compound & method & melting point [°C] \\
\hline
Li10(CrO4)3(OH)4 & experiment & 430 \\